Experiment gives Ag (fcc, 273 to 373 K) a linear thermal expansion coefficient of 19 10⁻⁶/K.

Experiment gives Sb (R-3m, A7, along c) a linear thermal expansion coefficient of 15 10⁻⁶/K.

Experiments find that NbSi2 (hexagonal) has a linear thermal expansion coefficient of 8.5 10⁻⁶/K.

Experiments find that Nd2O3 (hexagonal) has a linear thermal expansion coefficient of 11 10⁻⁶/K.

Experiment gives Cr (electrodeposit, on reheating, 293 to 1323 K) a linear thermal expansion coefficient of 11 10⁻⁶/K.

Experiment gives SiO2 (amorphous, fused silica, 200 K) a linear thermal expansion coefficient of 0.13 10⁻⁶/K.

Experiments find that NaCl (73 K) has a linear thermal expansion coefficient of 18 10⁻⁶/K.

Experiments find that LiI (123 K) has a linear thermal expansion coefficient of 44 10⁻⁶/K.

Experiments find that Cr (approximate, 298 K) has a linear thermal expansion coefficient of 7 10⁻⁶/K.

Experiments find that Cu (commercial wire, typical value) has a linear thermal expansion coefficient of 16 10⁻⁶/K.

Experiments find that Pt (293 K) has a linear thermal expansion coefficient of 8.9 10⁻⁶/K.

Experiment gives La0.58Sr0.4Co0.2Fe0.8O3 (perovskite, oxygen-deficient (3-delta)) a linear thermal expansion coefficient of 17 10⁻⁶/K.

Experiments find that Bi (273 to 543 K) has a linear thermal expansion coefficient of 15 10⁻⁶/K.

Experiment gives Be3Al2Si6O18 (ceramic, beryl, average) a linear thermal expansion coefficient of 2 10⁻⁶/K.

Experiment gives PbCl2 (orthorhombic, along a, 298 K) a linear thermal expansion coefficient of 34 10⁻⁶/K.

Experiments find that Cu3(CO3)2(OH)2 (azurite, perpendicular to b and c, from principal values, along a*, 298 K) has a linear thermal expansion coefficient of 15 10⁻⁶/K.

Experiments find that LiAlSiO4 (high eucryptite, along c) has a linear thermal expansion coefficient of -18 10⁻⁶/K.

Experiments find that SiO2 (approximate, silica substrate) has a linear thermal expansion coefficient of 0.4 10⁻⁶/K.

Experiments find that Ti (α, mean from 20 °C, 293 to 673 K) has a linear thermal expansion coefficient of 9.7 10⁻⁶/K.

Experiments find that Sm0.5Sr0.5CoO3 (oxygen content 3-delta) has a linear thermal expansion coefficient of 23 10⁻⁶/K.

Experiment gives In (along a) a linear thermal expansion coefficient of 55 10⁻⁶/K.

Experiments find that HfB2 (hexagonal) has a linear thermal expansion coefficient of 7.6 10⁻⁶/K.

Experiment gives NiFe2O4 (spinel) a linear thermal expansion coefficient of 10 10⁻⁶/K.

Experiment gives TeO2 (tetragonal, along c) a linear thermal expansion coefficient of 4.9 10⁻⁶/K.